Laboratory data

Researchers measured NaPrSiO4 (at 589 nm, least principal value) and found that its refractive index is 1.861. When ZnSe (film, crystalline film) is measured, the refractive index is 2.57. When (ZrO2)0.83(Y2O3)0.17 (at 589.3 nm, cubic) is measured, the refractive index is 2.0881. Researchers measured CaSO4 (anhydrite, red light, greatest principal value) and found that its refractive index is 1.614. When Na2B4O7(H2O)10 (at 589 nm, borax, least principal value) is measured, the refractive index is 1.45. Researchers measured SiO2 (at 589 nm, high-temperature quartz, high-temperature form, in the basal plane) and found that its refractive index is 1.532. Researchers measured TlNO3 (at 589 nm, orthorhombic, greatest principal value) and found that its refractive index is 1.869. When Al7O3(BO3)(SiO4)3 (at 589 nm, dumortierite, middle principal value) is measured, the refractive index is 1.69. When BaFe2Si2O7 (P21/c, at 589 nm, andremeyerite, natural crystal, minor Mn and Mg, greatest principal value) is measured, the refractive index is 1.76. When NaAlSiO4 (at 589 nm, carnegieite, triclinic, greatest principal value) is measured, the refractive index is 1.514. Researchers measured Sr1.51Ba0.26Ca0.19Na0.09K0.04Al4.12Fe0.02Si11.89O32(H2O)10.07 (P21/m, at 589 nm, brewsterite, greatest principal value) and found that its refractive index is 1.522. Researchers measured TiO2 (film, approximate, visible light) and found that its refractive index is 2.5.